The accepted value for the bandgap of K₄Ce₂Ta₁₀O₃₀ is 2.3 eV. The valence and conduction bands of CdO are separated by about 0.84 eV.